Measured properties

compound, source, reflectance [%]
"NiAs (niccolite, white light, natural mineral, mean value)", experimental, 55.1
"FeTe2 (at 640 nm, frohbergite)", experimental, 45.75
NaCl (at 560 nm), experimental, 4.6
"CuTe (Pmmn, at 640 nm, vulcanite, R2, higher-reflectance polarisation)", experimental, 77.4
"NH4Br (at 52000 nm, solid, residual-ray band)", experimental, 55.1
"Cu (at 1550 nm, electrolytically polished or vacuum-deposited surface, 298 K)", experimental, 98.5
"Cu2S (at 546 nm, chalcocite, polished mineral surface, in air)", experimental, 33
"Cu6PbO8 (at 650 nm, murdochite)", experimental, 17.6
"ZnS (sphalerite, white light (3050 K source), relative to pyrite 54.5%, 298 K)", experimental, 17.5
Au (at 950 nm), experimental, 98
"MoS2 (at 580 nm, molybdenite, R2, higher of two polarisations)", experimental, 44
"Al2O3 (at 21700 nm, reststrahlen peak maximum, 298 K)", experimental, 93
Rh (visible light), experimental, 80
"Na (at 546 nm, solid; computed from measured optical constants)", experimental, 96.9
"Si (amorphous, at 10600 nm, typical value, varies with preparation, 298 K)", experimental, 32
Li (at 486.2 nm), experimental, 85.4
Cr (at 476.8 nm), experimental, 69.8
"Ir (at 1800 nm, polished, 15 degrees incidence, relative to silvered mirror, 298 K)", experimental, 84.5
"Na (film, at 600 nm, 298 K)", experimental, 97.1
Pd (at 1710 nm), experimental, 79.3
"NiAs (P63/mmc, niccolite, red light, in the basal plane)", experimental, 59.5
"KF (at 48500 nm, reststrahlen peak maximum, 298 K)", experimental, 86
"NiTe2 (at 589 nm, melonite, in the basal plane)", experimental, 64
"Bi7Te3 (R-3m, at 640 nm, hedleyite, R1 of anisotropic polished section, natural mineral)", experimental, 67.3
"Cu2SnS3 (at 640 nm, mohite)", experimental, 26
"Rh (at 2000 nm, polished surface)", experimental, 92
"Pt (at 370 nm, native platinum mineral, mean of measurements)", experimental, 55
"Cu7Te5 (at 640 nm, rickardite, R2 polarisation)", experimental, 24.8
"Ge (at 206.6 nm, derived from ellipsometric dielectric constants)", experimental, 65.3
"CuSe (at 546 nm, klockmannite, R'e, apparent extraordinary ray, may be oblique to c, along c)", experimental, 35.6
"NiS (at 470 nm, millerite, in the basal plane)", experimental, 45.5
Pd (at 4000 nm), experimental, 88